Table 4. Band gap of some solids
Material	$E_g$ (eV)
Bi₂W₂O₉	3.0
lithium tungsten oxide (Li₂WO₄)	4.1
BiYWO₆	2.71
tungsten diselenide (WSe₂)	1.2